Laboratory data

Task: give the experimental result for Nb3Sn (Pm-3n, β-tungsten).
Answer: superconducting temperature 18.5 K

Task: give the experimental result for FeB4 (Pnnm, orthorhombic, synthesised at high pressure).
Answer: superconducting temperature 2.9 K

Task: give the experimental result for YBa2Cu3O6.9.
Answer: superconducting temperature 92 K

Task: give the experimental result for Ho(Rh0.3Ir0.7)4B4 (powder).
Answer: superconducting temperature 1.34 K

Q: What superconducting temperature has been measured for Hf (hcp)?
A: 0.128 K.

Q: What superconducting temperature has been measured for V (bulk, at one atmosphere)?
A: 5.4 K.

Task: give the experimental result for Tl0.4LaSrCu1.6O5 (zero resistance).
Answer: superconducting temperature 22 K

Q: What superconducting temperature has been measured for PdSi (Pnma, B31)?
A: 0.93 K.

Task: give the experimental result for UBe13 (bulk superconductor).
Answer: superconducting temperature 0.9 K

Task: give the experimental result for Pd0.9Pt0.1Te2 (P-3m1, C6).
Answer: superconducting temperature 1.65 K

Task: give the experimental result for TaNb2HfZrTi (bcc, arc melted, nominal composition).
Answer: superconducting temperature 8.1 K

Q: What superconducting temperature has been measured for La1.85Ba0.15CuO4 (I4/mmm, ceramic, K2NiF4 type, resistive onset; zero resistance at 22 K)?
A: 32 K.